Researchers measured NaO2 (I, per O2- ion, Curie-Weiss fit, for O) and found that its effective paramagnetic moment is 1.97 μB. When Cr3Se4 (C2/m, monoclinic, for Cr) is measured, the effective paramagnetic moment is 4.49 μB. Researchers measured PrRu2Ge2 (for Pr) and found that its effective paramagnetic moment is 3.85 μB. Researchers measured Bi1.6Fe0.42Ti2O7 (Fd-3m, pyrochlore, oxygen-deficient, O7-δ; moment at the stated temperature, for Fe, 77 K) and found that its effective paramagnetic moment is 4.5 μB. Researchers measured MnSi (for Mn) and found that its effective paramagnetic moment is 2.25 μB. Researchers measured EuB6 (Pm-3m, CaB6 type, for Eu) and found that its effective paramagnetic moment is 8.1 μB. When (NO2)Mn(NO3)4 (for Mn, 295 K) is measured, the effective paramagnetic moment is 4.9 μB. Researchers measured K2ReBr6 (face-centred cubic, Curie-Weiss fit, for Re) and found that its effective paramagnetic moment is 3.7 μB. Researchers measured Cr0.009Au0.991 (spin-glass alloy, clusters may enhance moment, for Cr) and found that its effective paramagnetic moment is 4.4 μB. When Er1.2Ba0.8CuO4 (oxygen content 4-delta, for Er) is measured, the effective paramagnetic moment is 8.7 μB. When K2RhF6 (K2GeF6 type, for Rh) is measured, the effective paramagnetic moment is 1.97 μB. Researchers measured UAlCo (P-62m, Fe2P type, per formula unit, modified Curie-Weiss fit, for U) and found that its effective paramagnetic moment is 0.8 μB. Researchers measured EuCd2Sb2 (P-3m1, CaAl2Si2 type, for Eu) and found that its effective paramagnetic moment is 7.83 μB. When Fe0.059Co0.941As3 (skutterudite, per Fe atom, core diamagnetism of CoAs3 subtracted, for Fe) is measured, the effective paramagnetic moment is 2.06 μB. When Y0.97Er0.03Rh4B4 (for Er) is measured, the effective paramagnetic moment is 10.1 μB. Researchers measured Cs2NaCeCl6 (for Ce, 27 to 42 K) and found that its effective paramagnetic moment is 1.54 μB. When UIr2Ge2 (LT, primitive orthorhombic, for U) is measured, the effective paramagnetic moment is 3.6 μB. When HoRhSi (Pnma, TiNiSi type, for Ho) is measured, the effective paramagnetic moment is 10.71 μB. When K3CoF6 (high-spin Co(III), for Co) is measured, the effective paramagnetic moment is 5.8 μB. When CuSO4(H2O)5 (parallel to tetragonal axis of crystalline field at Cu, for Cu) is measured, the effective paramagnetic moment is 2.13 μB. Researchers measured NiS2 (Pa-3, pyrite, for Ni) and found that its effective paramagnetic moment is 3.19 μB. Researchers measured K2OsI6 (for Os, 300 K) and found that its effective paramagnetic moment is 1.38 μB. When HoRh (Pm-3m, for Ho) is measured, the effective paramagnetic moment is 10.4 μB. When K3MnF6 (high spin, for Mn) is measured, the effective paramagnetic moment is 4.95 μB. Researchers measured ErAs (Fm-3m, NaCl type, for Er) and found that its effective paramagnetic moment is 9.6 μB. When CeB6 (Pm-3m, CaB6 type, for Ce) is measured, the effective paramagnetic moment is 2.49 μB. Researchers measured Y2Ni6.8 (for Ni) and found that its effective paramagnetic moment is 0.786 μB. Researchers measured K3MoCl6(H2O)2 (approximate, common value for three compounds, for Mo) and found that its effective paramagnetic moment is 3.7 μB. Researchers measured K3Mn(CN)6 (low-spin Mn(III), for Mn, 298 K) and found that its effective paramagnetic moment is 3.5 μB. Researchers measured KO2 (II, per O2- ion, Curie-Weiss fit, for O) and found that its effective paramagnetic moment is 2.01 μB. Researchers measured Mn3Zn0.96N (fit above 185 K, 10 kOe field, for Mn) and found that its effective paramagnetic moment is 3.05 μB. Researchers measured VTe (P63/mmc, NiAs type, for V) and found that its effective paramagnetic moment is 1.7 μB.